Measured properties

## KSmO2 (R-3m, powder, α-NaFeO2 type)
Experimental results
unit cell: a = 3.55 Å, c = 18.55 Å